Measured properties

[lab-measured] SiO2 (amorphous, vitreous silica, less than 100 ppm water, 120 K): shear modulus = 30.4 GPa